Experimental results

## Tl0.5Pb1.75GeS4 (cubic)
Experimental results
unit cell: a = 14.2 Å

## CaAl2Si6O16(H2O)8 (tschernichite)
Experimental results
unit cell: a = 12.88 Å, c = 25.02 Å

## Fe (Im-3m, bcc, bulk)
Experimental results
unit cell: a = 2.87 Å

## FeSe (P63/mmc, B8_1)
Experimental results
unit cell: a = 3.63 Å, c = 5.91 Å

## SiC (P63mc, 6H, 300 K)
Experimental results
unit cell: a = 3.08 Å, c = 15.08 Å

## Ca4Mg(UO2)2(CO3)6F2(H2O)17 (albrechtschraufite, triclinic cell)
Experimental results
unit cell: c = 11.62 Å

## SrFe2As2 (orthorhombic, 150 K)
Experimental results
unit cell: a = 5.57 Å, b = 5.51 Å, c = 12.3 Å

## LuFeMnO4 (R-3m, (1,1)-type)
Experimental results
unit cell: a = 3.44 Å

## SiC (β (fcc))
Experimental results
unit cell: a = 4.36 Å

## La0.5Ca0.5MnO3 (ceramic, orthorhombic perovskite, 298 K)
Experimental results
unit cell: a = 5.43 Å, b = 7.69 Å, c = 5.42 Å

## WOs (P42/mnm, σ)
Experimental results
unit cell: a = 9.69 Å, c = 5.01 Å

## Se (hexagonal)
Experimental results
unit cell: a = 4.37 Å, c = 4.96 Å